Values from experiment

Experiments find that Co has a Curie temperature of 1360 K.

Experiments find that La0.67Ca0.33Mn0.9B0.1O3 has a Curie temperature of 269 K.

Experiments find that Mn1.1Fe0.9P0.47As0.53 has a Curie temperature of 292 K.

Experiments find that FeB has a Curie temperature of 598 K.

Experiment gives Ho0.4Gd0.6Al2 (in 19 kOe field) a Curie temperature of 114 K.

Experiment gives CeCuGa3 (sample dependent, varies with Cu/Ga stoichiometry and disorder) a Curie temperature of 4 K.

Experiment gives ErCo12B6 a Curie temperature of 145.1 K.

Experiments find that Nd0.5Sr0.5MnO3 (ceramic) has a Curie temperature of 260 K.

Experiments find that CuCr2Se4 has a Curie temperature of 460 K.

Experiments find that Dy3Fe27.9V1.1H3.9 (C2/m, powder) has a Curie temperature of 527 K.

Experiments find that Pd2MnSn has a Curie temperature of 189 K.

Experiments find that Fe3W3N (η-carbide type) has a Curie temperature of 110 K.